## BP (F-43m, zincblende)
Measured results
zone-centre TO phonon: 800 cm⁻¹

## SrF2 (Fm-3m, fluorite)
Measured results
zone-centre TO phonon: 221 cm⁻¹

## ZnS (zincblende)
Measured results
zone-centre TO phonon: 282 cm⁻¹

## ZnS0.06Se0.94 (Se-like (ZnSe-like) mode of two-mode mixed crystal)
Measured results
zone-centre TO phonon: 207 cm⁻¹

## CaO (Fm-3m, NaCl type)
Measured results
zone-centre TO phonon: 295 cm⁻¹

## NaCl
Measured results
zone-centre TO phonon: 178 cm⁻¹

## RbI (table mostly at 300 K)
Measured results
zone-centre TO phonon: 74.3 cm⁻¹

## RbF (Fm-3m, NaCl type)
Measured results
zone-centre TO phonon: 156 cm⁻¹

## AlN (P63mc, wurtzite, E1, 300 K)
Measured results
zone-centre TO phonon: 670 cm⁻¹

## ZnSe (F-43m, zincblende)
Measured results
zone-centre TO phonon: 215 cm⁻¹

## AlN (P63mc, wurtzite, E1, 298 K)
Measured results
zone-centre TO phonon: 669 cm⁻¹

## AlN (P63mc, film, wurtzite, A1, sputtered film with residual stress)
Measured results
zone-centre TO phonon: 607 cm⁻¹

## AlN (P63mc, wurtzite, A1, zero-pressure value of linear fit)
Measured results
zone-centre TO phonon: 608.5 cm⁻¹

## AgBr (298 K)
Measured results
zone-centre TO phonon: 79.6 cm⁻¹

## GaN (hexagonal, E1, in the basal plane, 298 K)
Measured results
zone-centre TO phonon: 559 cm⁻¹

## InN (P63mc, film, 7.5e+18 carriers per cm³, wurtzite, E1, in the basal plane)
Measured results
zone-centre TO phonon: 477.1 cm⁻¹

## CdSe (P63mc, wurtzite, E1 (E perpendicular to c))
Measured results
zone-centre TO phonon: 172 cm⁻¹

## KCl (table mostly at 300 K)
Measured results
zone-centre TO phonon: 143 cm⁻¹

## ZnS (film, A1/E1 (TO), not resolved, weak peak)
Measured results
zone-centre TO phonon: 275 cm⁻¹

## Si (diamond, 300 K)
Measured results
zone-centre TO phonon: 508 cm⁻¹

## TlCl
Measured results
zone-centre TO phonon: 63.71 cm⁻¹

## Si (bulk Si reference value)
Measured results
zone-centre TO phonon: 521 cm⁻¹

## SrCl2 (from classical oscillator fit to measured reflectivity, 300 K)
Measured results
zone-centre TO phonon: 138 cm⁻¹

## Si (4.2 K)
Measured results
zone-centre TO phonon: 524 cm⁻¹

## C (Fd-3m, diamond)
Measured results
zone-centre TO phonon: 1331 cm⁻¹

## NiO (298 K)
Measured results
zone-centre TO phonon: 387 cm⁻¹

## GaAs (n-type)
Measured results
zone-centre TO phonon: 270 cm⁻¹

## EuSe (Fm-3m, cubic, 4.2 K)
Measured results
zone-centre TO phonon: 130 cm⁻¹

## Ge (Fd-3m, diamond, degenerate TO and LO, 300 K)
Measured results
zone-centre TO phonon: 300 cm⁻¹

## In0.38Ga0.62As (F-43m, film, zincblende, InAs-type mode, 298 K)
Measured results
zone-centre TO phonon: 232 cm⁻¹

## InP
Measured results
zone-centre TO phonon: 306 cm⁻¹

## ZnO (hexagonal, A1, along c)
Measured results
zone-centre TO phonon: 380 cm⁻¹